LiZn2(BH4)5 (average metal-boron distance, for Zn-B) | measured | bond length 2.17 Å
Ge0.5Si0.5 (film, alloy film on Si(001), for Ge-Si) | measured | bond length 2.38 Å
GaSb (for Ga-Sb) | measured | bond length 2.639 Å
MgTiO3 (R-3, geikielite, for Ti-O) | measured | bond length 1.867 Å
Gd13Zn58 (Gd13Zn58 type (hP142), for Zn-Gd) | measured | bond length 2.74 Å
Fe (for Fe-Fe, 298 K) | measured | bond length 2.482 Å
CuSO4(H2O)5 (P-1, S1-O4 bond in sulfate ion, for S-O) | measured | bond length 1.497 Å
(NH4)2TeCl6 (Fm-3m, K2PtCl6 type, corrected for rigid-body thermal motion, for Te-Cl) | measured | bond length 2.541 Å
KSi (for Si-Si) | measured | bond length 2.43 Å
CaCl2 (Pnnm, shorter of two Ca-Cl distances, for Ca-Cl) | measured | bond length 2.704 Å
MoSe2 (CdX2 type (layered), for Mo-Se) | measured | bond length 2.527 Å
LiZr2(PO4)3 (P21/c, β′, mean of four Li-O bonds in tetrahedral site, for Li-O) | measured | bond length 2.02 Å